Reported measurements

## KC60 (body-centred orthorhombic, 298 K)
Measured results
unit cell: a = 9.11 Å, b = 9.95 Å, c = 14.32 Å

## WN (P-6m2, WC type, N content probably somewhat below 50 at.%)
Measured results
unit cell: a = 2.89 Å, c = 2.83 Å

## Li4CrSbO6
Measured results
unit cell: a = 5.14 Å, b = 8.89 Å, c = 9.81 Å

## Pd3S (orthorhombic high-temperature phase, quenched)
Measured results
unit cell: a = 6.09 Å, b = 5.37 Å, c = 7.45 Å

## Ba8NiZn6.6Ge38.4 (Pm-3n, type-I clathrate, 298 K)
Measured results
unit cell: a = 10.75 Å

## Eu (bcc)
Measured results
unit cell: a = 4.61 Å

## TlFeCrF6 (Fd-3m, RbNiCrF6 type)
Measured results
unit cell: a = 10.3 Å

## Ca10(PO4)6(OH)2 (hydroxyapatite, synthesised at 600 C, with Ca2P2O7 and fluid)
Measured results
unit cell: a = 9.42 Å, c = 6.88 Å

## NaAlO2 (γ, tetragonal, quenched to room temperature)
Measured results
unit cell: a = 5.33 Å, c = 7.06 Å

## Bi6.3MoO12.45 (powder, monoclinic, pyrochlore-related)
Measured results
unit cell: a = 5.77 Å, b = 5.67 Å, c = 5.54 Å

## YbTi2Al20 (Fd-3m, powder, CeCr2Al20 type)
Measured results
unit cell: a = 14.68 Å

## Sr2P2O7 (α)
Measured results
unit cell: a = 8.91 Å, b = 5.4 Å, c = 13.11 Å